| composition | isomer shift [mm/s], lab-measured |
|---|---|
| Be3Al2Si6O18 (P6/mcc, powder, beryl (emerald), against alpha-Fe; dilute Fe3+ impurity at Al site, natural Bahia emerald, for Fe, 298 K) | 0.59 |
| FeS (tetragonal, against metallic iron, for Fe, 298 K) | 0.35 |
| Cu3(Fe(CN)6)2 (relative to iron metal, for Fe, 300 K) | -0.18 |
| FeI2 (against Fe metal, high-spin, for Fe, 77 K) | 0.99 |